[lab-measured] Cu (rounded to one significant figure): linear thermal expansion coefficient = 20 10⁻⁶/K
[lab-measured] Zn(CN)2 (below 180 K, 100 to 180 K): linear thermal expansion coefficient = -20 10⁻⁶/K
[lab-measured] ZrO2 (ceramic, monoclinic, mean up to the upper temperature): linear thermal expansion coefficient = 6.5 10⁻⁶/K
[lab-measured] Sn (white, along c, 200 K): linear thermal expansion coefficient = 29 10⁻⁶/K
[lab-measured] C (polycrystal, graphite, 298 K): linear thermal expansion coefficient = 7.1 10⁻⁶/K
[lab-measured] Fe (approximate, 293 to 373 K): linear thermal expansion coefficient = 12 10⁻⁶/K
[lab-measured] GaSb (300 K): linear thermal expansion coefficient = 6.3 10⁻⁶/K
[lab-measured] H2O (P63/mmc, ice Ih, 273 K): linear thermal expansion coefficient = 56 10⁻⁶/K
[lab-measured] Y (P63/mmc, hcp, 298 K): linear thermal expansion coefficient = 11 10⁻⁶/K
[lab-measured] YAlO3 (orthorhombic, along c): linear thermal expansion coefficient = 11 10⁻⁶/K
[lab-measured] SiC (ceramic): linear thermal expansion coefficient = 2.5 10⁻⁶/K
[lab-measured] Al6Si2O13 (mullite, orthorhombic, along b): linear thermal expansion coefficient = 7 10⁻⁶/K
[lab-measured] Cr0.264Fe0.736 (well-annealed, provisional values, 293 K): linear thermal expansion coefficient = 9.4 10⁻⁶/K
[lab-measured] Ge (Fd-3m, diamond cubic, 300 K): linear thermal expansion coefficient = 6 10⁻⁶/K
[lab-measured] TaC (293 to 1373 K): linear thermal expansion coefficient = 6.3 10⁻⁶/K
[lab-measured] Fe (at standard temperature): linear thermal expansion coefficient = 12 10⁻⁶/K
[lab-measured] W (Im-3m, bcc, 273 to 373 K): linear thermal expansion coefficient = 4.3 10⁻⁶/K
[lab-measured] La2O3 (ceramic, 298 to 773 K): linear thermal expansion coefficient = 10 10⁻⁶/K
[lab-measured] Si (at 273 or 293 K): linear thermal expansion coefficient = 2.5 10⁻⁶/K
[lab-measured] Fe (polycrystal, α, mean of electrolytic and carbonyl iron samples, 273 to 1073 K): linear thermal expansion coefficient = 15 10⁻⁶/K
[lab-measured] GeS2 (amorphous, glass, below Tg, 300 to 500 K): linear thermal expansion coefficient = 12 10⁻⁶/K
[lab-measured] SiC (ceramic, mean up to the stated temperature): linear thermal expansion coefficient = 4.6 10⁻⁶/K
[lab-measured] CaCO3 (calcite, along c): linear thermal expansion coefficient = 25 10⁻⁶/K
[lab-measured] LiH (900 K): linear thermal expansion coefficient = 74 10⁻⁶/K